Measured properties

Q: What activation energy of diffusion has been measured for Ge (for Sb)?
A: 53 kcal/mol.

Task: give the experimental result for Zr (polycrystal, β, for Zr, 1173 to 1473 K).
Answer: activation energy of diffusion 27 kcal/mol

Q: What activation energy of diffusion has been measured for Ti (polycrystal, beta, for C, 1373 to 1873 K)?
A: 20 kcal/mol.

Task: give the experimental result for Pb0.5Tl0.5 (for Pb, 480 to 596 K).
Answer: activation energy of diffusion 24.44 kcal/mol

Q: What activation energy of diffusion has been measured for NiO (Fm-3m, rock-salt, in CO2, for Ni, 1453 to 2033 K)?
A: 62.7 kcal/mol.

Task: give the experimental result for MgAl2O4 (for Mg).
Answer: activation energy of diffusion 78 kcal/mol

Task: give the experimental result for Al (chemical diffusion, 0-0.215 at.% Cu, for Cu, 778 to 908 K).
Answer: activation energy of diffusion 31.12 kcal/mol

Q: What activation energy of diffusion has been measured for Mo0.111Ti0.889 (intrinsic diffusion coefficient, for Ti)?
A: 38.4 kcal/mol.

Task: give the experimental result for Cu (for Cu, 958 to 1335 K).
Answer: activation energy of diffusion 47.1 kcal/mol

Q: What activation energy of diffusion has been measured for MgO (anhydrous, gas exchange, for O)?
A: 88.3 kcal/mol.

Task: give the experimental result for W (for W).
Answer: activation energy of diffusion 153.1 kcal/mol

Q: What activation energy of diffusion has been measured for Ni (Fm-3m, fcc, for Co, 1073 to 1273 K)?
A: 68.3 kcal/mol.